Experimental results

Experiment gives NaAlAsO4F (at 589 nm, middle principal value) a refractive index of 1.673.